Reported measurements

composition	heat capacity (lab-measured) [J/(mol K)]
K (273 to 295 K)	30.69
V3Si (298.15 K)	90.8
Cu0.53Ni0.47 (wrought, nominal 55 wt% Cu, 298 K)	25.8
Yb0.1Y0.9Al3(BO3)4 (298 K)	290
CoSe2 (298 K)	75.6
C (diamond)	6.155
CdS (300 K)	49.62
Bi	27.2
PtBr3 (298.15 K)	100.3
Nd3Se4 (298.15 K)	187.06
HgO (298 K)	44.46
KMnF3 (Pm-3m, cubic perovskite, 298 K)	115.1
LiH (295.5 K)	27.78
CuS (covellite, 298 K)	47.82
RbCl (fcc, 298 K)	52.4
Ca3(PO4)2 (beta, 298.15 K)	227.82
Mg (hcp)	25
CaCO3 (R-3c, calcite)	88.3
CaSO4(H2O)2 (gypsum, mean over 32-212 F, 273 to 373 K)	186
ZnO (mean over 0 to 100 C, 273 to 373 K)	42.6
Be (polycrystal, I-70 grade)	16.4
Bi (293 K)	25.7
Sm (298 K)	29.58
Bi (305.9 K)	25.97